Measured properties

Ca(OH)2 (portlandite) | experimental | density 2.23 g/cm³
Cu2O (Pn-3m, cuprite, calculated from X-ray cell) | experimental | density 6.1 g/cm³
PuSi2 (β, AlB2 type (pseudo)) | experimental | density 9.18 g/cm³
HgSb4S8 (livingstonite) | experimental | density 4.88 g/cm³
U (beta, A21, high-temperature phase, stable 640-760 C) | experimental | density 18.11 g/cm³
BaSm2S4 (Pnma, CaFe2O4 type) | experimental | density 4.98 g/cm³
Sr2Bi (I4/mmm, La2Sb type) | experimental | density 5.75 g/cm³
MnTiO3 (R-3, pyrophanite) | experimental | density 4.57 g/cm³
CsAlSi2O6 (pollucite) | experimental | density 2.9 g/cm³
Sb (approximate average value, 277 K) | experimental | density 6.7 g/cm³
Al (initial density of shock-compression samples) | experimental | density 2.71 g/cm³
NdB66 (cubic, theoretical density from lattice) | experimental | density 2.63 g/cm³
Ca3(AsO4)2(H2O)10 (P-1, rauenthalite, from X-ray cell) | experimental | density 2.362 g/cm³
K2FeCl5(H2O) (Pnma, erythrosiderite, synthetic) | experimental | density 2.372 g/cm³
Hf | experimental | density 13.29 g/cm³
CsICl2 | experimental | density 3.86 g/cm³
Pt0.7472Ir0.2528 (composition converted from weight percent) | experimental | density 21.66 g/cm³
Rb2PtCl6 (Fm-3m) | experimental | density 3.86 g/cm³
K2SO4 | experimental | density 2.662 g/cm³
NaAlSi3O8 (albite, given as specific gravity) | experimental | density 2.62 g/cm³
Fe2(OH)2(SO4)2(H2O)7 (hohmannite) | experimental | density 2.28 g/cm³
Be (P63/mmc, hcp, 298 K) | experimental | density 1.82 g/cm³
CsBr (Pm-3m, CsCl structure, 300 K) | experimental | density 4.454 g/cm³
PbS (galena, from specific gravity) | experimental | density 7.58 g/cm³